Reported measurements

## NpSn3
Experimental results
Néel temperature: 9.5 K

## ErPd2Sn (Fm-3m, L2_1 (Heusler))
Experimental results
Néel temperature: 1 K

## Pb3Fe2MoO9 (cubic perovskite)
Experimental results
Néel temperature: 310 K

## TmMn0.7Fe0.3O3 (P63cm, powder, hexagonal)
Experimental results
Néel temperature: 98 K

## HoPdSn (Pnma, TiNiSi type)
Experimental results
Néel temperature: 3.5 K

## HoBa2Cu3O6.77 (Ho ordering)
Experimental results
Néel temperature: 0.1 K

## YMnO3 (hexagonal)
Experimental results
Néel temperature: 76 K

## Sm (moments in hexagonal layers)
Experimental results
Néel temperature: 106 K

## FeOOH (α, goethite, bulk)
Experimental results
Néel temperature: 393 K

## BaVF5 (tetragonal, BaFeF5 type)
Experimental results
Néel temperature: 20 K

## ErCl3
Experimental results
Néel temperature: 0.307 K

## UAs (Fm-3m, NaCl type)
Experimental results
Néel temperature: 128 K

## Ta2Mn4O9 (P-3c1, trigonal)
Experimental results
Néel temperature: 103 K

## Pr0.8Gd0.2B4 (lower transition, ferromagnetic phase at higher temperature)
Experimental results
Néel temperature: 10.7 K

## CeAs
Experimental results
Néel temperature: 7 K

## MnRh (P4/mmm, L1_0 (CuAu I type), ordered)
Experimental results
Néel temperature: 300 K

## Mn0.9Cu0.1
Experimental results
Néel temperature: 468 K

## NiPS3 (C2/m, monoclinic, bulk, approximate)
Experimental results
Néel temperature: 155 K

## (NH3)Rb3C60 (powder)
Experimental results
Néel temperature: 58 K

## U3Cu3Sn4 (I-43d, Y3Au3Sb4 type)
Experimental results
Néel temperature: 12 K

## CoCl2(H2O)2
Experimental results
Néel temperature: 17.3 K

## CoCl2 (rhombohedral)
Experimental results
Néel temperature: 25 K

## CeAs (Fm-3m, NaCl type)
Experimental results
Néel temperature: 7.2 K

## DyH2 (Fm-3m, fluorite type, upper of two transitions)
Experimental results
Néel temperature: 5 K